Laboratory data

When UPt5 (F-43m, AuBe5 type) is measured, the Curie-Weiss temperature is -310 K.
When KMnF3 (powder, cubic perovskite, precipitated from aqueous solution, fit above 100 K) is measured, the Curie-Weiss temperature is -202 K.
Researchers measured FeCl2 and found that its Curie-Weiss temperature is 18 K.
Researchers measured TaS and found that its Curie-Weiss temperature is -690 K.
Researchers measured SrRu0.7Ti0.3O3 (polycrystal) and found that its Curie-Weiss temperature is 145.3 K.
Researchers measured Yb0.991Fe4Sb12 (Im-3, filled skutterudite) and found that its Curie-Weiss temperature is 50 K.
Researchers measured DySb (Fm-3m, NaCl type) and found that its Curie-Weiss temperature is -4 K.
When Eu0.95Gd0.05Se (approximate value and composition) is measured, the Curie-Weiss temperature is 45 K.